Take the band gap of silver aluminium diselenide (AgAlSe2) to be about 2.55 eV. AgI (wurtzite) is a semiconductor whose band gap is 3.0 eV. $E_g$(silver gallium ditelluride (AgGaTe2)) = 1.32 eV. The conduction band of AgAsS2 lies 2.08 eV above its valence band. The valence and conduction bands of Ag8SiSe6 are separated by approximately 0.97 eV. It takes 1.96 eV to lift an electron across the band gap of Cs2AgTlCl6. Disilver carbonate has a 2.5 eV band gap. Ag2SrSiS4 is a semiconductor whose band gap is 2.08 eV. Consider silver chromite, which has a band gap of 1.68 eV. Silver gallium germanium sulfide (AgGaGeS4) is a semiconductor whose band gap is 2.8 eV.